Values from experiment

Q: What unit cell has been measured for RhNbO4 (P42/mnm, rutile type)?
A: a = 4.7 Å, c = 3.02 Å.

Q: What unit cell has been measured for Ba3ZnNb2O9 (ceramic, perovskite, simple perovskite subcell)?
A: a = 4.09 Å.

Task: give the experimental result for Rh0.894Mo0.106 (Fm-3m, fcc, annealed at 1800 C).
Answer: unit cell a = 3.81 Å

Q: What unit cell has been measured for Ca2Fe5Si8O22(OH)2 (ferro-actinolite, 298 K)?
A: a = 9.91 Å, b = 18.17 Å, c = 5.28 Å.

Q: What unit cell has been measured for TeO2 (Fm-3m, δ, fluorite-related cubic, metastable, crystallised from glass containing 5-10 mol% WO3)?
A: a = 5.69 Å.

Task: give the experimental result for Ni3(AsO4)2(H2O)8 (annabergite).
Answer: unit cell a = 10.12 Å, b = 13.28 Å, c = 4.7 Å

Q: What unit cell has been measured for Ti(Pt0.89Ni0.11)3 (hP28)?
A: a = 5.49 Å.

Task: give the experimental result for Ba (cI2, 298 K).
Answer: unit cell a = 5.02 Å

Q: What unit cell has been measured for Si3N4 (powder, α, 293 K)?
A: a = 7.75 Å, c = 5.62 Å.

Task: give the experimental result for Nd2CoGe2 (Sc2CoSi2 type).
Answer: unit cell a = 10.88 Å, b = 10.44 Å, c = 4.3 Å

Task: give the experimental result for SnO2 (P42/mnm, rutile).
Answer: unit cell a = 4.74 Å

Q: What unit cell has been measured for Li0.25Mn0.75Br1.75 (R-3m, powder, CdCl2 type, solid solution, hexagonal axes)?
A: a = 3.89 Å, c = 19.05 Å.

Task: give the experimental result for Eu (Im-3m, bcc A2, 298 K).
Answer: unit cell a = 4.58 Å

Task: give the experimental result for PbBi4Te4S3 (unnamed mineral, trigonal).
Answer: unit cell a = 4.25 Å, c = 69.71 Å

Q: What unit cell has been measured for BaO2(H2O2)2 (α)?
A: a = 8.45 Å, b = 6.4 Å, c = 8.08 Å.

Q: What unit cell has been measured for YBa2Cu3O7 (typical rounded value)?
A: a = 3.8 Å, b = 3.9 Å.